Researchers measured Mg3Ce (probably Fe3Al type (D0_3), originally reported as B32 structure) and found that its unit cell is a = 7.428 Å. When TeI (β) is measured, the unit cell is a = 15.382 Å, b = 4.182 Å, c = 11.992 Å. Researchers measured Na2AuSb (orthorhombic) and found that its unit cell is a = 9.279 Å, b = 7.562 Å, c = 5.841 Å. When MgSiO3 (protoenstatite, 1300 K) is measured, the unit cell is a = 9.31 Å, b = 8.89 Å, c = 5.37 Å. Researchers measured O2PtF6 (powder, cubic) and found that its unit cell is a = 10.032 Å. When BaY0.5Pa0.5O3 (Fm-3m, (NH4)3FeF6 type) is measured, the unit cell is a = 8.718 Å. When HfFe7.2Al4.8 (I4/mmm, ThMn12 type, 37 at% Al end of homogeneity range) is measured, the unit cell is a = 8.5 Å. When As (299 K) is measured, the unit cell is a = 3.76 Å, c = 10.548 Å. When LiAg2(NO2)3 is measured, the unit cell is a = 10.166 Å, b = 7.575 Å, c = 8.479 Å. Researchers measured Cu2GeSe3 (tetragonal) and found that its unit cell is c = 10.97 Å. When LiNbO3 (congruent composition, 48.5 mol% Li2O) is measured, the unit cell is a = 5.151 Å, c = 13.865 Å. When Mn(PO3)3 (orthorhombic polyphosphate, Pnaa) is measured, the unit cell is a = 9.703 Å, b = 10.667 Å, c = 6.362 Å.